BaNi₂P₂ is metallic, so its band gap is 0 eV.

The band gap of Al0.44In0.56P is approximately 2.33 eV.